{"formula": "RbH2AsO4", "source": "measured", "piezoelectric coefficient d36 [pC/N]": 28.5}
{"formula": "KH2AsO4 (298 K)", "source": "measured", "piezoelectric coefficient d36 [pC/N]": 22}
{"formula": "KH2PO4 (tetragonal, 293 K)", "source": "measured", "piezoelectric coefficient d36 [pC/N]": -20.9}
{"formula": "KH2PO4 (153 K)", "source": "measured", "piezoelectric coefficient d36 [pC/N]": 135}
{"formula": "NH4H2PO4 (293 K)", "source": "measured", "piezoelectric coefficient d36 [pC/N]": -46}